Laboratory data

composition	static permittivity (measured)
LiNbO3 (unclamped, low frequency, in the basal plane)	78
Na0.5K0.5NbO3 (ceramic, poled, along poling axis, clamped (constant strain), low signal, 298 K)	306
Ba0.81Ca0.19TiO3 (ceramic, poled, K3 along poling axis, along c, 298 K)	810
Bi0.5Pb0.5Dy0.05Fe0.45Ti0.5O3 (ceramic, tetragonal perovskite, at 10 kHz, 298 K)	187.25
CaCO3 (calcite, along c)	8.28
Fe2O3 (R-3c, hematite)	25
CaCO3 (component eps33, at 94 GHz, 298 K)	8.31
CaYAlO4 (tetragonal, K2NiF4 type, one of two listed values)	16.12
NH4H2PO4 (clamped, in the basal plane)	56
ZnSe (300 K)	9.25
InSb (cubic, constant stress)	17.7
C (Fd-3m, film, diamond, CVD film)	5.6
Pb(Mg0.333Nb0.667)0.9Ti0.1O3 (ceramic)	24000
C (Fd-3m, diamond, at 100 Hz to 10 kHz, 300 K)	5.7
BaSm2Ti4O12 (ceramic, at 1 MHz)	80
Ta2O5 (film, plasma-CVD, as-deposited, on p-Si)	20.3
LiIO3 (Z-cut, free, along c)	6
K0.475Na0.475Sr0.05Nb0.95Ti0.05O3 (ceramic, 298 K)	950
Li2SO4(H2O) (monoclinic, K22 component, along b)	10.3
Al2O3 (film, 15 nm ALD film on oxidised Al seed layer)	6
CdS (unclamped, hexagonal 6mm, along c)	10.33
LiAlSi2O6 (spodumene)	8.4
SrZr0.955Ti0.045O3 (ceramic, at 1.6 kHz, 98.0% dense)	34.2
ZnO (P63mc, wurtzite, in the basal plane)	9.26